Values from experiment

compound & method & band gap [eV] \\
\hline
Cs3Bi2Br9 (trigonal) & experiment & 2.5 \\
C (film, diamond, CVD diamond, 293 K) & experiment & 5.5 \\
AgF & experiment & 2.8 \\
AlSb (minimum gap, Varshni fit extrapolated to 0 K, 0 K) & experiment & 1.7 \\
In0.49Ga0.51P & experiment & 1.9 \\
Bi2ZnOB2O6 & experiment & 3.0 \\
InSb (F-43m, zincblende, direct) & experiment & 0.2 \\
Gd2O3 (approximate) & experiment & 5.3 \\